Values from experiment

As measured, NaI (from measurements near half the Debye temperature) is found to have a Debye temperature of 197 K. As measured, Ag (from fitting heat capacity at T to Debye function, calorimetric, 74.56 K) is found to have a Debye temperature of 217 K. As measured, InN (298 K) is found to have a Debye temperature of 660 K. CuInSe2 (I-42d, chalcopyrite) was studied experimentally, and its Debye temperature equals 221.9 K. Li (from heat capacity at T near half the Debye temperature, calorimetric) was studied experimentally, and its Debye temperature equals 430 K. GdS (Fm-3m, NaCl structure, elastic) was studied experimentally, and its Debye temperature equals 325 K. Mo2C (α, orthorhombic, counted per Mo atom only; nominal composition Mo0.65C0.35, calorimetric) was studied experimentally, and its Debye temperature equals 473 K. Ba8Al16Ge30 (clathrate, flux-grown, diffraction) was studied experimentally, and its Debye temperature equals 293 K. As measured, Ir (moderate-temperature value) is found to have a Debye temperature of 430 K. GaAs was studied experimentally, and its Debye temperature equals 340 K. Nd (calorimetric, 293 K) was studied experimentally, and its Debye temperature equals 145 K. PbF2 (cubic) was studied experimentally, and its Debye temperature equals 219 K. As measured, Bi (non-cubic crystal, approximate average value, calorimetric) is found to have a Debye temperature of 100 K. As measured, Au (average value) is found to have a Debye temperature of 185 K. Ca0.07Ba0.23Co3.95Ni0.05Sb12 (Im-3, polycrystal, filled skutterudite, 96% dense, ball milled and hot pressed, elastic, 298 K) was studied experimentally, and its Debye temperature equals 311 K. Be (chosen to fit specific heat at 100-300 K, calorimetric, 100 to 300 K) was studied experimentally, and its Debye temperature equals 980 K. Hf2InC (211 MAX phase, calorimetric) was studied experimentally, and its Debye temperature equals 330 K. As measured, Mg (from specific heat between 1/3 and 2/3 of theta, calorimetric) is found to have a Debye temperature of 330 K. As measured, Zn (from heat capacity at T near half the Debye temperature, calorimetric) is found to have a Debye temperature of 250 K. As measured, NaCl (Fm-3m, rock salt, calorimetric) is found to have a Debye temperature of 281 K. As measured, KF (near 0 K, from T^3 law, calorimetric) is found to have a Debye temperature of 336 K. As measured, GaP (F-43m, sphalerite) is found to have a Debye temperature of 446 K. As measured, Fe (from temperature where cv = 2.856R, calorimetric) is found to have a Debye temperature of 455 K. Al55.0Li35.8Cu9.2 (icosahedral quasicrystal, calorimetric) was studied experimentally, and its Debye temperature equals 359 K. Ba8Pt3.6Si42.4 (type-I clathrate, diffraction) was studied experimentally, and its Debye temperature equals 415 K. As measured, C (diamond, low-temperature limit, calorimetric) is found to have a Debye temperature of 2230 K. As measured, Mo3Ir (Pm-3n, A15) is found to have a Debye temperature of 452 K. CuGaSe2 (I-42d, chalcopyrite, low-temperature limit, T to 0 K) was studied experimentally, and its Debye temperature equals 262 K. As measured, AgGaSe2 (tetragonal) is found to have a Debye temperature of 156 K. Tb (α, elastic) was studied experimentally, and its Debye temperature equals 173 K. As measured, Na (low-temperature limit, calorimetric) is found to have a Debye temperature of 156 K. As measured, KCl (elastic) is found to have a Debye temperature of 240 K.